Reported measurements

formula, source, Young's modulus [GPa]
Pt0.899Ir0.101 (673 K), lab-measured, 188.3